composition, source, resistivity [μΩ cm]
"Ag0.148Pd0.852 (15 wt% Ag, 300 K)", measured, 28
Al (commercial purity), measured, 2.9